Experimental results

When Si (for Pd, 1429 K) is measured, the diffusion coefficient is 5e-05 cm²/s.

When La0.2Sr0.8Co0.2Fe0.8O3 (ceramic, perovskite, chemical diffusion coefficient, oxygen-deficient (O3-delta), membrane in oxygen gradient, for O, 1223 K) is measured, the diffusion coefficient is 1.7e-05 cm²/s.